Laboratory data

composition & method & unit cell \\
\hline
Bi2MoO6 (γ, koechlinite) & experiment & b = 16.218 Å \\
NbSe2 (P-6m2, 4Ha, 293 K) & experiment & a = 3.444 Å, c = 25.23 Å \\
La2CuO4 (Ruddlesden-Popper type) & experiment & a = 5.365 Å, b = 5.409 Å, c = 13.17 Å \\
MnSeO4 (β, ZnSO4 type) & experiment & c = 7.023 Å \\
Au3Dy3Sb4 (I-43d, Au3Y3Sb4 type) & experiment & a = 9.811 Å \\
Cd0.5Ga2InS5 (hexagonal) & experiment & a = 3.809 Å, c = 30.64 Å \\
Tb3Fe5O12 (Ia-3d, garnet, 298 K) & experiment & a = 12.436 Å \\
Ag9TlTe5 (rhombohedral, 298 K) & experiment & a = 11.431 Å, c = 41.945 Å \\